Experiment gives Mg0.4Mn0.6Fe2O4 a unit cell of a = 8.45 Å.